Reported measurements

| compound | melting point [K], lab-measured |
|---|---|
| HgTe (congruent, under its own vapour pressure) | 943 |
| Mg2Pb | 823 |
| AsCl3 | 255.15 |
| Cd (temperature on IPTS-68 scale) | 594.26 |
| Tl (cubic) | 576.8 |
| NiO (I) | 2263 |
| B4C (rhombohedral) | 2720 |
| RbOH (I) | 656 |